compound & method & transition pressure [GPa] \\
\hline
Hg0.98Mn0.02S (F-43m, sphalerite, to cinnabar, on loading) & experiment & 1.25 \\
O (ε, to ζ phase) & experiment & 96 \\
Nd (c (cubic close-packed), to hR24) & experiment & 17 \\
CO2 (Pa-3, cubic Pa-3, to orthorhombic structure, 298 K) & experiment & 11.8 \\
H2O (ice V, to ice VI, at triple point with liquid, 273.31 K) & experiment & 0.6324 \\
InP (F-43m, zincblende, to NaCl structure, on loading) & experiment & 10.8 \\
Cs2Au2I6 (mixed-valence Au(I,III) to Au(II) single-valence state) & experiment & 5.5 \\
HfO2 (P21/c, monoclinic (baddeleyite), to orthorhombic I, approximate, 298 K) & experiment & 5 \\